CdGeP2 (at 10600 nm, tetragonal, d36) | lab-measured | second-harmonic coefficient 100 pm/V
Ca(IO3)2(H2O)6 (at 1064 nm, d32) | lab-measured | second-harmonic coefficient 0.81 pm/V
LiGaS2 (d31, for mid-infrared use) | lab-measured | second-harmonic coefficient 5.7 pm/V
GaAs (F-43m, at 1060 nm, zincblende, d14) | lab-measured | second-harmonic coefficient 140 pm/V
SiO2 (at 1064 nm, quartz, d11) | lab-measured | second-harmonic coefficient 0.27 pm/V
Li2SO4(H2O) (d16) | lab-measured | second-harmonic coefficient 0.13 pm/V
LiIO3 (P63, at 1060 nm, d33) | lab-measured | second-harmonic coefficient -5 pm/V
LiNbO3 (R3c, d31) | lab-measured | second-harmonic coefficient -4.35 pm/V
KNbO3 (at 1064 nm, d24) | lab-measured | second-harmonic coefficient -13.2 pm/V
ZnGeP2 (d36, for mid-infrared use) | lab-measured | second-harmonic coefficient 75 pm/V
LiNbO3 (at 1060 nm, d33, congruent melt, Li/Nb = 0.946) | lab-measured | second-harmonic coefficient -27.2 pm/V
KNbO3 (at 1313 nm, d31) | lab-measured | second-harmonic coefficient 9.2 pm/V
LiB3O5 (d21, twofold axis along x2, magnitude; sign opposite to d23) | lab-measured | second-harmonic coefficient 0.67 pm/V
LiNbO3 (at 1064 nm, d33, absolute value, congruent (Li/Nb = 0.946)) | lab-measured | second-harmonic coefficient 25.2 pm/V
MgBaF4 (at 1060 nm, d31) | lab-measured | second-harmonic coefficient 0.0248 pm/V
LiNbO3 (d15) | lab-measured | second-harmonic coefficient -5.3 pm/V
NH4H2PO4 (at 825 nm, tetragonal, d36) | lab-measured | second-harmonic coefficient 0.66 pm/V
LiTaO3 (3m, d33, congruent, fundamental 1064 nm where available) | lab-measured | second-harmonic coefficient -15.6 pm/V
LiB3O5 (d31) | lab-measured | second-harmonic coefficient -0.67 pm/V
LiIO3 (P63, at 1060 nm, d15) | lab-measured | second-harmonic coefficient 5 pm/V
ZnS (P63mc, at 1058 nm, α, d33) | lab-measured | second-harmonic coefficient 11.37 pm/V
LiTaO3 (d31) | lab-measured | second-harmonic coefficient -1.3 pm/V
ZnS (P63mc, at 1548 nm, α, d31) | lab-measured | second-harmonic coefficient 4.8 pm/V
Ag3AsS3 (proustite, d31) | lab-measured | second-harmonic coefficient 12.6 pm/V